formula	elastic constant C44 (experimental) [GPa]
Ag (cubic, 298 K)	46.1
Ag0.98Cd0.02	45.9
Au (300 K)	41.95
Mg (P63/mmc, hcp, adiabatic, 300 K)	16.4
ZnS (P63mc, wurtzite)	28.6
GaP (cubic, 300 K)	70.47
Er (P63/mmc, hcp, adiabatic, 298 K)	28.1
NiCr2O4 (Fd-3m, spinel)	83.5
Pb0.939Tl0.061 (77 K)	17.59
HIO3 (α, constant electric field)	16.9
NaCl (298 K)	12.71
(ZrO2)0.8212(Y2O3)0.1788 (cubic, 473 K)	66.7
Li2B4O7	58.5
(ZrO2)0.9187(Y2O3)0.0813 (cubic, 298 K)	55.8
Au (75 K)	44.77
NaBrO3 (cubic, 298 K)	15
KBr (Fm-3m, NaCl type, 298 K)	5.07
ZnS (cubic, 93 K)	46.8
Fe	110
TaC	190
Pb0.9895Tl0.0105 (296 K)	14.72
Co (hcp)	78.3
Ag2Al (hcp)	34.1
Pd (293 K)	71.37
AlAs (F-43m, zinc blende, 77 K)	59.9
Bi (adiabatic, 298 K)	11.2
CaWO4	33.609
Na (298 K)	4.3
Al70.4Pd21.2Mn8.4 (quasicrystal)	64
FeS2 (Pa-3, pyrite, 298 K)	105.2
SrO (Fm-3m, NaCl type, 298 K)	56
CdS (P63mc, B4 (α-ZnS type), 300 K)	14.58